{"formula": "KAl3Si3O10(OH)2 (muscovite)", "source": "measured", "bulk modulus [GPa]": 61.5}
{"formula": "Gd (isothermal, 298 K)", "source": "measured", "bulk modulus [GPa]": 35.479}
{"formula": "NaCl (from single-crystal elastic constants, 310 K)", "source": "measured", "bulk modulus [GPa]": 25.2}
{"formula": "MnO (isothermal, from adiabatic modulus, 300 K)", "source": "measured", "bulk modulus [GPa]": 146.7}
{"formula": "SrF2 (isothermal)", "source": "measured", "bulk modulus [GPa]": 69.1}
{"formula": "KBr", "source": "measured", "bulk modulus [GPa]": 15.02}
{"formula": "BaTe (cubic, 298 K)", "source": "measured", "bulk modulus [GPa]": 34}
{"formula": "Mg0.25Fe0.75O (magnesiowüstite, slightly cation-deficient, contains some Fe3+)", "source": "measured", "bulk modulus [GPa]": 151}
{"formula": "CsCl (Pm-3m, CsCl type, adiabatic, 700 K)", "source": "measured", "bulk modulus [GPa]": 13.6}
{"formula": "NaF (isothermal)", "source": "measured", "bulk modulus [GPa]": 45.7}
{"formula": "K2.8Li1.55Nb5.11O15 (tetragonal, Hill average of single-crystal constants, adiabatic, 298 K)", "source": "measured", "bulk modulus [GPa]": 97.23}
{"formula": "Fe2SiO4 (Pnma, olivine, isothermal, K' fixed at 4, to 14.0 GPa, natural sample with minor Mn and Mg, 300 K)", "source": "measured", "bulk modulus [GPa]": 132}
{"formula": "Pb0.47Sn0.53Te (Fm-3m, NaCl type, 298 K)", "source": "measured", "bulk modulus [GPa]": 48}
{"formula": "Th3P4", "source": "measured", "bulk modulus [GPa]": 126}
{"formula": "S (298 K)", "source": "measured", "bulk modulus [GPa]": 7.8}
{"formula": "LiF", "source": "measured", "bulk modulus [GPa]": 62.03}